According to lab measurements, Ta (273 to 373 K) has a heat capacity of 25 J/(mol K).